As measured, CoAs3 (Im-3, skutterudite, shorter edge of rectangular anion ring, for As-As, 298 K) is found to have a bond length of 2.48 Å.
As measured, C (graphite, within a layer, for C-C) is found to have a bond length of 1.42 Å.
CsCo(SO4)2(H2O)12 (alum, for Co-O) was studied experimentally, and its bond length equals 1.873 Å.
As measured, Ni5As2 (P63cm, Pd5Sb2 type, for Ni-As) is found to have a bond length of 2.2 Å.
Zr (α, hP2, for Zr-Zr, 298 K) was studied experimentally, and its bond length equals 3.179 Å.
Ba0.6Sr0.4TiO3 (for Ti-O) was studied experimentally, and its bond length equals 1.981 Å.
As measured, Ba(N3)2 (P21/m, for N-N) is found to have a bond length of 1.143 Å.
K2Cu(ZrF6)2(H2O)6 (bridging F, shorter, for Zr-F) was studied experimentally, and its bond length equals 2.156 Å.